[measured] CoCs3Cl5: Néel temperature = 0.5 K
[measured] Mn (I-43m, α): Néel temperature = 94 K
[measured] PbFe0.66W0.33O3 (perovskite, approximate): Néel temperature = 343 K
[measured] EuFe2As2 (I4/mmm, ThCr2Si2 type, A-type order of Eu sublattice, for Eu): Néel temperature = 20 K
[measured] FeCl2: Néel temperature = 23 K
[measured] NpPd2Ge2 (I4/mmm, ThCr2Si2 type): Néel temperature = 60 K
[measured] Er: Néel temperature = 80 K
[measured] NpS: Néel temperature = 23 K
[measured] ErAs (bulk): Néel temperature = 2.9 K
[measured] Mn2P (hexagonal): Néel temperature = 103 K
[measured] Fe(N2H5)2(SO4)2 (3D ordering of antiferromagnetic chain compound): Néel temperature = 6 K
[measured] HoRh2Ge2: Néel temperature = 40 K